Experimental results

Measurements on Ne (solid, fit where heat capacity is half the Dulong-Petit value, calorimetric) yield a Debye temperature of 63 K.

Measurements on ZnF2 (P42/mnm, rutile, Hill average of single-crystal constants, elastic, 298 K) yield a Debye temperature of 416.9 K.

By experiment, one obtains for WC (per gram-atom basis, average or preferred value, elastic) a Debye temperature of 617 K.

By experiment, one obtains for Ne (solid, from low-temperature specific heat, calorimetric) a Debye temperature of 75 K.

Measurements on Pt (Fm-3m, fcc, 0 K) yield a Debye temperature of 234 K.

By experiment, one obtains for CuInSe2 a Debye temperature of 218 K.

By experiment, one obtains for Pb (Fm-3m, α, A1) a Debye temperature of 96 K.

Measurements on ZnSe yield a Debye temperature of 276 K.

By experiment, one obtains for Pb5(SiO4)(VO4)2 (hexagonal, Hill average of single-crystal stiffnesses, elastic, 298 K) a Debye temperature of 240.4 K.

By experiment, one obtains for Rb (Im-3m, bcc) a Debye temperature of 54 K.

Measurements on PdH0.81 (approximate, virtually equal to pure Pd, calorimetric, 1.2 to 4.2 K) yield a Debye temperature of 275 K.

Measurements on Se (trigonal, 0 K) yield a Debye temperature of 171 K.

Measurements on Ru (295 K) yield a Debye temperature of 450 K.

By experiment, one obtains for TeI (α, low-temperature limit, from 1.5 to 5 K, calorimetric) a Debye temperature of 111 K.

By experiment, one obtains for Sn (β, calorimetric, 0 K) a Debye temperature of 196 K.

Measurements on O2 (γ, low-temperature value) yield a Debye temperature of 46 K.

By experiment, one obtains for CdTe (F-43m, zinc blende, diffraction) a Debye temperature of 140 K.

By experiment, one obtains for Cu (approximate) a Debye temperature of 345 K.

Measurements on Ba8Pt2.7Ge41.7 (type-I clathrate, from thermal conductivity data) yield a Debye temperature of 230 K.

By experiment, one obtains for Am a Debye temperature of 154 K.

Measurements on Th (high-temperature harmonic value, from entropy corrected to fixed volume, calorimetric) yield a Debye temperature of 153 K.

By experiment, one obtains for Rb8Na16Si136 (type-II clathrate, diffraction) a Debye temperature of 400 K.

By experiment, one obtains for GaSb a Debye temperature of 267 K.

Measurements on Nb0.75Zr0.25 yield a Debye temperature of 253 K.